Zr | experimental | melting point 1829 °C